Laboratory data

Researchers measured BaCl2(H2O)2 (at 589 nm, monoclinic, least principal value, 298 K) and found that its refractive index is 1.629.
When Ca5H2(AsO4)4(H2O)5 (at 589 nm, vladimirite, greatest principal value) is measured, the refractive index is 1.661.
Researchers measured Mn3Al2Si3O12 (at 589 nm, spessartine) and found that its refractive index is 1.811.
When CaSO4 (at 589 nm, γ (soluble anhydrite), in the basal plane) is measured, the refractive index is 1.501.